Reported measurements

Researchers measured TiO2 (P42/mnm, rutile, from n squared, along c) and found that its electronic permittivity is 8.4.
Researchers measured Ga0.32In0.68As (polycrystal, 300 K) and found that its electronic permittivity is 11.
When BeO (alpha, approximate, 300 K) is measured, the electronic permittivity is 3.
When Si (from n squared) is measured, the electronic permittivity is 12.
When AlP is measured, the electronic permittivity is 7.6.
When NaCl (Fm-3m, NaCl type) is measured, the electronic permittivity is 2.3.
When Na0.99Ca0.01Al1.01Si2.99O8 (plagioclase (albite), at optical frequencies) is measured, the electronic permittivity is 2.3.
When KF (low temperature) is measured, the electronic permittivity is 1.9.
When InAs (cubic) is measured, the electronic permittivity is 12.
When Al2SiO5 (sillimanite, at optical frequencies, along b) is measured, the electronic permittivity is 2.8.
Researchers measured InSb (F-43m, zincblende) and found that its electronic permittivity is 16.
Researchers measured CsCl (low temperature) and found that its electronic permittivity is 2.7.
Researchers measured Bi2Te3 (free-carrier (Drude) part separated, in the basal plane, 298 K) and found that its electronic permittivity is 80.
When Hg0.8Cd0.2Te (approximate, optical range, 77 K) is measured, the electronic permittivity is 14.
Researchers measured AgCl (Fm-3m, rocksalt) and found that its electronic permittivity is 4.
When HgS (P3221, α, along c) is measured, the electronic permittivity is 7.9.
When KAl3Si3O10(OH)2 (muscovite, at optical frequencies, along c) is measured, the electronic permittivity is 2.6.
Researchers measured LaB6 (bound-electron part extrapolated to zero frequency, free-electron term subtracted) and found that its electronic permittivity is 4.6.
When InN (F-43m, film, 2.2e+19 carriers per cm³, zincblende, n-type, degenerate, 298 K) is measured, the electronic permittivity is 7.
When MgO is measured, the electronic permittivity is 3.
When GaN (P63mc, wurtzite, 300 K) is measured, the electronic permittivity is 5.5.
Researchers measured AgI (F-43m) and found that its electronic permittivity is 4.1.
When Rb6C70 (film, zero-energy limit from electron energy loss) is measured, the electronic permittivity is 8.
When SnSe2 (along c) is measured, the electronic permittivity is 9.4.
Researchers measured Cu2O (Pn-3m, cuprite) and found that its electronic permittivity is 6.5.
When CdO is measured, the electronic permittivity is 5.4.
Researchers measured PbTe (Fm-3m, rock salt, 298 K) and found that its electronic permittivity is 32.
Researchers measured BaO and found that its electronic permittivity is 3.6.
Researchers measured ZnTe (F-43m, zincblende) and found that its electronic permittivity is 7.3.
When InSe (hexagonal, in the basal plane) is measured, the electronic permittivity is 6.2.
When CaSe (Fm-3m, rock-salt) is measured, the electronic permittivity is 5.1.
Researchers measured ZnO (P63mc, wurtzite, 298 K) and found that its electronic permittivity is 3.7.